- LuB4 (P4/mbm, UB4 type): unit cell (experimental) a = 6.983 Å
- TbCo4B (P6/mmm, CeCo4B type, 298 K): unit cell (experimental) c = 6.863 Å
- Gd3Sc2Ga3O12 (Ia-3d, garnet): unit cell (experimental) a = 12.56 Å
- Pb(Fe0.5Ta0.5)O3 (perovskite): unit cell (experimental) a = 4.011 Å
- Cd0.3Zn0.7S (film, cubic, nanocrystalline, about 2 nm crystallites, single broad peak): unit cell (experimental) a = 5.518 Å
- MnS (Fm-3m, NaCl type (B1), 299 K): unit cell (experimental) a = 5.21 Å
- ZrSe2 (P-3m1, CdI2 type): unit cell (experimental) a = 3.77 Å
- U2FeS5 (monoclinic): unit cell (experimental) a = 14.697 Å, b = 6.326 Å, c = 7.024 Å
- Al2SiO5 (kyanite): unit cell (experimental) a = 7.12 Å, b = 7.85 Å, c = 5.57 Å
- Hf2Li(PO4)3 (R-3c, rhombohedral): unit cell (experimental) a = 8.82 Å, c = 22.03 Å
- CrSi2 (hexagonal): unit cell (experimental) a = 4.422 Å
- TiCoSi (E phase, orthorhombic, Co2Si type): unit cell (experimental) a = 6.107 Å, b = 3.72 Å, c = 6.936 Å
- NdIr1.4Sn4.6 (cubic, approximate composition): unit cell (experimental) a = 9.691 Å
- Co2FeGa (Heusler): unit cell (experimental) a = 5.737 Å
- Ca5(PO4)3F (fluorapatite, synthetic): unit cell (experimental) a = 9.371 Å
- FePt (P4/mmm, film, L1_0, ordered fct cell): unit cell (experimental) a = 3.85 Å, c = 3.71 Å
- Te(OH)6(Na3P3O9)2(H2O)6 (P63/m): unit cell (experimental) a = 11.67 Å, c = 12.12 Å
- AgGaGe5Se12 (orthorhombic): unit cell (experimental) c = 7.144 Å
- Li2ZnGeSe4 (monoclinic): unit cell (experimental) a = 6.551 Å, b = 6.859 Å, c = 8.243 Å
- SiC (hexagonal, c = 1.5117 nm): unit cell (experimental) a = 3.081 Å, c = 15.117 Å
- Be2(OH)BO3 (hambergite): unit cell (experimental) a = 9.73 Å, b = 12.18 Å, c = 4.42 Å
- Dy2SnSe4 (hexagonal): unit cell (experimental) a = 12.8 Å, c = 14.62 Å
- Na0.12K0.70Mg1.87Ca0.41Sr0.05Fe0.21Al5.65Si30.22O72(H2O)21.28 (ferrierite, natural sample, analysed composition): unit cell (experimental) a = 19.187 Å, b = 14.161 Å, c = 7.498 Å
- UAu2Si2 (I4/mmm, ThCr2Si2 type): unit cell (experimental) c = 10.29 Å
- ErGaZn5O8 (R-3m, (1,5)-type): unit cell (experimental) a = 3.298 Å, c = 56.61 Å
- V2C (β, hexagonal): unit cell (experimental) c = 4.577 Å
- LaScO3 (film, orthorhombic, twinned epitaxial film on SrTiO3(100)): unit cell (experimental) c = 8.06 Å
- Nb0.718Zr0.195V0.087 (bcc β solid solution, cold-worked, annealed at 900 C for 1 h): unit cell (experimental) a = 3.314 Å
- Nb1.3S2 (P63/mmc, 2H): unit cell (experimental) a = 3.31 Å, c = 12.53 Å
- BaTi0.92Ce0.08O3 (powder, cubic): unit cell (experimental) a = 4.042 Å
- Mn7C3 (hexagonal): unit cell (experimental) c = 4.54 Å
- Li0.18La0.61TiO3 (powder, orthorhombic perovskite, Cmmm): unit cell (experimental) a = 7.718 Å, b = 7.74 Å, c = 7.771 Å